Laboratory data

Al4FeSi (τ6, monoclinic) was studied experimentally, and its unit cell equals a = 6.12 Å, b = 6.12 Å.
As measured, Ca2Al2(OH)10(H2O)3 (C2AH8, AFm phase, monoclinic cell) is found to have a unit cell of a = 9.95 Å, b = 5.73 Å, c = 43.14 Å.